Measured properties

Th (β, for C, 1713 to 1988 K) by measurement -> diffusion prefactor D0 0.022 cm²/s
Ca5(PO4)3F (apatite, Durango apatite, for He, 373 to 573 K) by measurement -> diffusion prefactor D0 50 cm²/s